Reported measurements

composition & method & unit cell \\
\hline
MnWO4 (powder, NiWO4 type, 298 K) & experiment & a = 4.829 Å, b = 5.759 Å, c = 4.998 Å \\
NaLu(MoO4)2 (I41/a, scheelite) & experiment & a = 5.149 Å, c = 11.19 Å \\